[measured] InAs (cubic): elastic constant C44 = 39.6 GPa
[measured] C (cubic): elastic constant C44 = 576 GPa